compound	melting point (experimental) [K]
TiO2 (P42/mnm, rutile)	2130